La3Ga5SiO14 (P321, langasite type, along a, 298 K) by measurement -> static permittivity 18